| composition | hole mass [m_e], experimental |
|---|---|
| Ge (approximate, averaged over anisotropy, light holes) | 0.04 |
| Si (band curvature, heavy holes, 298 K) | 0.52 |
| InAs (heavy holes) | 0.3 |
| GaAs (conductivity) | 0.34 |